Values from experiment

## Al (from temperature dependence of inelastic neutron scattering, 33-298 K, error 50 K)
Measured results
Debye temperature: 389 K

## U (low-temperature limit (0 K))
Measured results
Debye temperature: 222 K